Measured properties

| formula | band gap [eV], lab-measured |
|---|---|
| Ga2O3 (film, β, undoped) | 4.9 |
| AgGaGe1.5Se5 (orthorhombic) | 2.05 |
| CdTe (cubic, direct, 300 K) | 1.48 |
| SrO | 5.7 |
| Nb2O5 | 3.0 |
| Fe2O3 (R-3c, hematite (alpha, corundum structure)) | 2.1 |
| ZnSb (0 K) | 0.56 |
| Si (indirect, Varshni fit extrapolated to 0 K, 0 K) | 1.16 |
| Ar (solid, Wannier exciton series limit, exciton absorption spectra) | 14.17 |
| Mg2Ge (Fm-3m, antifluorite, indirect, 298 K) | 0.54 |
| SiC (3C, indirect, 300 K) | 2.36 |
| CsCdDySe3 ((001) face, orthorhombic) | 2.51 |